[experimental] U3Si (epsilon, body-centred tetragonal, unirradiated, 73 K): resistivity = 23 μΩ cm
[experimental] Mg (high purity, given as conductivity, 300 K): resistivity = 4.44 μΩ cm
[experimental] Bi (annealed, 298 K): resistivity = 107.5 μΩ cm
[experimental] CuV2S4 (Fd-3m, spinel, 298 K): resistivity = 600 μΩ cm
[experimental] Fe (973 K): resistivity = 85.5 μΩ cm
[experimental] Ba (293 K): resistivity = 36 μΩ cm
[experimental] NiSi2 (approximate value): resistivity = 50 μΩ cm
[experimental] Rh (fcc, 300 K): resistivity = 4.29 μΩ cm